By experiment, one obtains for CdS (film, hexagonal, direct, air annealed with CdCl2, chemical bath pH 8.3, optical transmission) an optical gap of 2.3 eV.